Values from experiment

Experiment gives Ta (for Fe, 2053 to 2330 K) a diffusion prefactor D0 of 0.059 cm²/s.